Measured properties

## NbC0.829
Measured results
superconducting temperature: 1.05 K

## HfV2 (Laves)
Measured results
superconducting temperature: 9.2 K

## PRhTa (C37 (Co2Si type))
Measured results
superconducting temperature: 4.41 K

## Nb3Ge (Pm-3n, film, A15, highest-Tc film of the series)
Measured results
superconducting temperature: 23.2 K